Experimental results

Hg (solid, fit where Cv is about half the Dulong-Petit value, calorimetric) by measurement -> Debye temperature 100 K
HfMoNbTiZr (polycrystal, low-temperature T^3 term, as-cast, calorimetric) by measurement -> Debye temperature 263 K
KF (Fm-3m, rock salt, Hill average of room-temperature elastic constants, elastic, 298 K) by measurement -> Debye temperature 321.4 K
TaSi2 (calorimetric) by measurement -> Debye temperature 465 K
Ti0.618Nb0.361Mn0.021 (Im-3m, bcc, beta-annealed and quenched, calorimetric) by measurement -> Debye temperature 243 K
CoSb3 (Im-3, skutterudite, 95% dense, elastic, 298 K) by measurement -> Debye temperature 319 K
Cu by measurement -> Debye temperature 308 K
N2 (solid, from measurements near half the Debye temperature) by measurement -> Debye temperature 70 K
Cr (measured at about half the Debye temperature) by measurement -> Debye temperature 630 K
Fe (from heat capacity near T = half theta, calorimetric) by measurement -> Debye temperature 460 K
NaI (low-temperature limit, near 0 K, calorimetric) by measurement -> Debye temperature 164 K
YbFe4Sb12 (Im-3, polycrystal, filled skutterudite, fit between 5 and 15 K, calorimetric) by measurement -> Debye temperature 190 K
PbTe (Fm-3m, NaCl type, calorimetric) by measurement -> Debye temperature 125 K
Mg1.8Fe0.2SiO4 (Pnma, olivine, elastic, 1400 K) by measurement -> Debye temperature 662 K
CrB2 (calorimetric) by measurement -> Debye temperature 545 K
CuI (γ, cubic) by measurement -> Debye temperature 165 K
U (from measurements near half the Debye temperature) by measurement -> Debye temperature 207 K
Be (from data between half the Debye temperature and the Debye temperature, calorimetric) by measurement -> Debye temperature 1000 K
V0.99Fe0.01O2 (from heat capacity at 50-100 K, calorimetric) by measurement -> Debye temperature 720 K
Hf2Rh (annealed 2 h at 1300 C, calorimetric) by measurement -> Debye temperature 178 K
Fe (low-temperature value) by measurement -> Debye temperature 470 K
KCl (calorimetric) by measurement -> Debye temperature 232 K
Ti (from low-temperature data, calorimetric) by measurement -> Debye temperature 430 K
CaF2 (near 0 K, from T^3 law, calorimetric) by measurement -> Debye temperature 510 K
NaBr (Fm-3m, NaCl type, from X-ray Debye-Waller factors, diffraction) by measurement -> Debye temperature 202 K
CuGaTe2 (I-42d, chalcopyrite, 0 K value, calorimetric) by measurement -> Debye temperature 226 K
KMgF3 (Pm-3m, perovskite, from Hill average velocities, elastic, 298 K) by measurement -> Debye temperature 557 K
C (Fd-3m, diamond, from heat capacity at T near half theta, calorimetric) by measurement -> Debye temperature 2050 K
Ge (Fd-3m, diamond type) by measurement -> Debye temperature 360 K
Fe (α, chosen to fit specific heat at 100-300 K, calorimetric, 100 to 300 K) by measurement -> Debye temperature 430 K
Mg3Cd (low-temperature limit, calorimetric) by measurement -> Debye temperature 290 K
W (from elastic constants, elastic) by measurement -> Debye temperature 371 K